Values from experiment

Researchers measured Sm (P63/mmc, β, hcp, phase stable above 734 C) and found that its unit cell is a = 3.663 Å, c = 5.845 Å.
Researchers measured Cu2ZnSiTe4 (tetragonal) and found that its unit cell is a = 5.98 Å, c = 11.78 Å.
When Ca (body-centered cubic, high-temperature form, stable above 428 C) is measured, the unit cell is a = 4.477 Å.
When Na2UF6 (Fm-3m, α, CaF2 type (C1)) is measured, the unit cell is a = 5.56 Å.
When YCrB4 (298 K) is measured, the unit cell is c = 3.463 Å.
When CoV2O4 (Fd-3m, spinel) is measured, the unit cell is a = 8.393 Å.
Researchers measured W (Fm-3m, film, cubic close packed, evaporated on to cold surface) and found that its unit cell is a = 4.17 Å.
Researchers measured Al2O3 (R-3c, α (sapphire), low-temperature limit (0 K) of empirical fit to data from 4.5 K) and found that its unit cell is a = 4.756 Å, c = 12.982 Å.
Researchers measured WO3 (monoclinic (room-temperature), phase stable from 17 to 310 C, 298 K) and found that its unit cell is a = 7.31 Å, b = 7.54 Å, c = 7.69 Å.
When Li2Te (Fm-3m, antifluorite) is measured, the unit cell is a = 6.504 Å.
When (NH4)2MnCl4(H2O)2 (P42/mnm, K2CuCl4(H2O)2 type, tetragonal) is measured, the unit cell is a = 7.514 Å.
When Ga3Nd3Ge2S3O10 (hexagonal) is measured, the unit cell is a = 10.016 Å, c = 7.337 Å.
Researchers measured I3AsF6 and found that its unit cell is a = 8.054 Å, b = 5.942 Å, c = 10.503 Å.
When H3NBH3 (orthorhombic (low-temperature), 200 K) is measured, the unit cell is a = 5.395 Å.
Researchers measured Mn0.975CoGe (P63/mmc, hexagonal Ni2In type, 298 K) and found that its unit cell is a = 4.083 Å, c = 5.31 Å.
When AgGaGeSe4 (tetragonal, solid solution, 50 mol% GeSe2 in AgGaSe2, 550 C sample) is measured, the unit cell is a = 5.816 Å, c = 10.374 Å.
When NiLi2N (C32 type (approximately), approximate composition) is measured, the unit cell is a = 3.77 Å, c = 3.52 Å.
Researchers measured Tl2Ba2CaCu2O8 (polycrystal, Tl-2212) and found that its unit cell is a = 3.855 Å, c = 29.31 Å.
When LuMnO3 (P63cm, hexagonal, LuMnO3 type, prepared at 1400 °C, air-quenched) is measured, the unit cell is a = 6.035 Å, c = 11.36 Å.
When Li2Tl(PO3)3 is measured, the unit cell is a = 12.039 Å, b = 12.898 Å, c = 10.556 Å.
When MgMn2O4 (tetragonally distorted spinel, face-centred pseudo-cubic cell, 298 K) is measured, the unit cell is c = 9.28 Å.
When MgCO3 (R-3c, powder, magnesite, 298 K) is measured, the unit cell is a = 4.635 Å, c = 15.034 Å.
Researchers measured Ca3InP3 (orthorhombic) and found that its unit cell is a = 12.019 Å, b = 4.138 Å, c = 13.46 Å.
When ErH(PO3)4 is measured, the unit cell is a = 9.574 Å, b = 7.096 Å, c = 13.637 Å.
Researchers measured RbBr (cF8) and found that its unit cell is a = 6.88 Å.
When MnOOH (P-3m1, feitknechtite (β)) is measured, the unit cell is a = 3.32 Å, c = 4.71 Å.
Researchers measured PbSe (Fm-3m, NaCl type, 300 K) and found that its unit cell is a = 6.117 Å.
When AgNO2 (orthorhombic) is measured, the unit cell is a = 3.51 Å, b = 6.14 Å, c = 5.15 Å.
Researchers measured NaHSi2O5(H2O)3 (kanemite, orthorhombic, natural, Pbcn setting) and found that its unit cell is a = 4.946 Å, b = 20.502 Å, c = 7.275 Å.
Researchers measured Cd(VO2)4(SeO3)3(H2O) (triclinic, 173 K) and found that its unit cell is a = 6.3 Å, b = 7.408 Å, c = 15.752 Å.
When Li0.5Fe0.8Cr1.7O4 (spinel) is measured, the unit cell is a = 8.29 Å.
Researchers measured W3O (cubic) and found that its unit cell is a = 5.036 Å.